| Compound | Band gap (eV) |
|---|---|
| Ce4Si3S12 | 2.38 |
| CeNi5 | 0 |
| Ce2CoIn8 | 0 |
| CePt | 0 |
| CeCoSi3 | 0 |
| CeCu2Ge2 | 0 |